Experimental results

By experiment, one obtains for SiO2 (oxide layer in MOS capacitor) a static permittivity of 3.9.
By experiment, one obtains for SrTiO3 (amorphous, film, approximate, as-deposited 50 nm ALD film) a static permittivity of 10.
Measurements on Ba2P2O7 (ceramic, δ, at microwave frequency) yield a static permittivity of 7.
Measurements on ZnAl2O4 (Fd-3m, ceramic, spinel, at microwave frequency) yield a static permittivity of 8.5.
Measurements on Bi2Zn0.6667Nb1.3313V0.002O7 (ceramic, at microwave frequency) yield a static permittivity of 78.5.
By experiment, one obtains for BaNi2Al0.6Fe15.4O27 (polycrystal, W-type hexaferrite, at 9.5 GHz, isotropic sample, 298 K) a static permittivity of 15.4.
By experiment, one obtains for PbTiO3 (film, at 1 kHz, sputtered, (111) oriented, along [111]) a static permittivity of 160.
By experiment, one obtains for SrTiO3 (film) a static permittivity of 140.
By experiment, one obtains for Al2O3 (ceramic, 99.5% purity, at 8.5 GHz, 573 K) a static permittivity of 9.61.
By experiment, one obtains for Si (at 10 GHz, high resistivity, 298 K) a static permittivity of 11.9.
By experiment, one obtains for Nd2O3 (film, polycrystalline or ALD thin film) a static permittivity of 10.4.
By experiment, one obtains for LaSrAlTiO6 (ceramic, at 7 GHz, 0.25 wt% B2O3 added) a static permittivity of 34.5.